According to lab measurements, Al2O3 (ceramic, 99.5% pure) has a melting point of 2040 °C.